Some typical values of the bandgap are 0.68 eV for GaAs0.25Sb0.75 and 0.58 eV for In0.7Ga0.3As.